Laboratory data

Experiment gives Sr (bcc, to beta-Sn type) a transition pressure of 24 GPa.
Experiment gives Al2O3 (Rh2O3(II)-type, to CaIrO3-type, laser-heated and quenched) a transition pressure of 130 GPa.
Experiments find that Fe0.685Ni0.315 (fcc, magnetic transition, high-moment to low-moment state, not structural, 4.2 K) has a transition pressure of 5.8 GPa.
Experiment gives AgI (II, to III, 373.2 K) a transition pressure of 0.27 GPa.
Experiment gives AlP (F-43m, zincblende, to high-pressure phase (later identified as NiAs type), methanol:ethanol medium) a transition pressure of 17 GPa.
Experiments find that NdVO4 (I41/amd, zircon, to monazite, approximate, irreversible) has a transition pressure of 5 GPa.
Experiments find that Ba (I, to Ba II) has a transition pressure of 5.3 GPa.
Experiment gives AgI (II, to III, 373 K) a transition pressure of 0.2746 GPa.
Experiments find that MgSiO3 (akimotoite, to bridgmanite, at triple point with majorite, Pt pressure scale, 1990 K) has a transition pressure of 23.8 GPa.
Experiment gives KBr (Fm-3m, NaCl type, to CsCl structure, 293 to 473 K) a transition pressure of 1.8633 GPa.
Experiments find that SrS (Fm-3m, NaCl type, to CsCl type (coordination 6 to 8)) has a transition pressure of 18 GPa.
Experiment gives FeO (wüstite, to rhombohedral hcp structure; Fe-deficient sample, 298 K) a transition pressure of 17 GPa.
Experiment gives HfO2 (Pbca, orthorhombic I, to orthorhombic II, 298 K) a transition pressure of 26 GPa.
Experiment gives Ge38Sb8I8 (to amorphous, onset) a transition pressure of 36 GPa.
Experiments find that Zr (under shock, approximate) has a transition pressure of 23 GPa.
Experiment gives KNO3 (between modifications III and IV, 487.7 K) a transition pressure of 0.8826 GPa.